Eu2SiO4 (β-Ca2SiO4 type, mean over SiO4 tetrahedron, for Si-O) by measurement -> bond length 1.65 Å
Rb2Pd(CN)4(H2O)1 (C2 site, uncorrected for thermal motion, for Pd-C) by measurement -> bond length 2.038 Å
Mn7(OH)8(AsO4)2 (allactite, Mn(2) site, to non-hydroxyl O, shortest, for Mn-O) by measurement -> bond length 2.141 Å
TiO2 (Pbca, brookite, shortest of 6 unequal bonds, for Ti-O) by measurement -> bond length 1.87 Å
Ca2Mg5Si8O22(OH)2 (tremolite, mean, octahedral M1 site, for Mg-O) by measurement -> bond length 2.075 Å
Pt (surface lattice constant of (111), for Pt-Pt) by measurement -> bond length 2.77 Å
LaAs (Fm-3m, NaCl type (B1), for La-As) by measurement -> bond length 3.068 Å
VI2 (P-3m1, CdI2 type, for V-I) by measurement -> bond length 2.87 Å
LiSi2N3 (Cmc21, wurtzite-related, mean of 4 bonds, for Li-N) by measurement -> bond length 2.1 Å
Na2Ca2(CO3)3 (Amm2, for Ca-O) by measurement -> bond length 2.32 Å
K2Mo8O16 (Mo(1)-O(2), regular clusters, for Mo-O) by measurement -> bond length 2.043 Å
Xe2Sb4F21 (within the Xe2+ cation, for Xe-Xe) by measurement -> bond length 3.087 Å
AgI (for Ag-I) by measurement -> bond length 2.83 Å
TaSnS2 (P63/mmc, powder, for Sn-S) by measurement -> bond length 2.79 Å
Zn (hcp, for Zn-Zn, 298 K) by measurement -> bond length 2.66 Å
Sn2F3BF4 (Sn2 site, shortest of three bonds, for Sn-F) by measurement -> bond length 2.07 Å
S5N5Ga2Cl7 (mean terminal bond in M2X7 anion, for Ga-Cl) by measurement -> bond length 2.13 Å
U3Si2 (P4/mbm, tetragonal, for Si-Si) by measurement -> bond length 2.3 Å
BiTe (for Bi-Bi) by measurement -> bond length 3.267 Å
PbSO4 (anglesite, average over the 12 M-O bonds of the polyhedron, for Pb-O) by measurement -> bond length 2.864 Å
Cs1.75Pt(CN)4(H2O)1.5 (monoclinic, for Pt-Pt, 298 K) by measurement -> bond length 2.88 Å
ZrSiTe (for Zr-Si) by measurement -> bond length 2.87 Å
Na2S (for Na-S) by measurement -> bond length 2.83 Å
MgS (mean metal-anion distance, for Mg-S) by measurement -> bond length 2.601 Å